TiNiSn (F-43m, half-Heusler, 298 K) was studied experimentally, and its thermal conductivity equals 9.3 W/(m K). BaTiO3 (200 K) was studied experimentally, and its thermal conductivity equals 5.9 W/(m K).